Task: give the experimental result for SbCl3 (II, to phase III, 298 K).
Answer: transition pressure 0.6 GPa

Q: What transition pressure has been measured for Fe3O4 (Fd-3m, magnetite, to marokite (CaMn2O4) structure, approximate)?
A: 25 GPa.

Task: give the experimental result for Si (P63/mmc, ε (hcp, Mg type), to ζ).
Answer: transition pressure 78 GPa

Q: What transition pressure has been measured for Sb (Sb-II, to bcc)?
A: 28 GPa.

Task: give the experimental result for LuH3 (hcp, to fcc).
Answer: transition pressure 12 GPa

Q: What transition pressure has been measured for K (Im-3m, bcc (K-I), to cF4-Cu type (K-II), 298 K)?
A: 11.4 GPa.

Q: What transition pressure has been measured for NH4HSO4 (I, to phase III, 403 K)?
A: 0.1824 GPa.

Task: give the experimental result for KHSO4 (II, to IV, 393 K).
Answer: transition pressure 0.2819 GPa

Task: give the experimental result for ZnSb (decomposition to metallic delta phase + Zn).
Answer: transition pressure 6.5 GPa

Task: give the experimental result for V (Im-3m, bcc, to rhombohedral, approximate).
Answer: transition pressure 60 GPa

Task: give the experimental result for SiO2 (Pbcn, α-PbO2 type, to pyrite-type structure, approximate).
Answer: transition pressure 260 GPa

Task: give the experimental result for MgSiO3 (akimotoite, to bridgmanite, at triple point with majorite, 2000 K).
Answer: transition pressure 19.9 GPa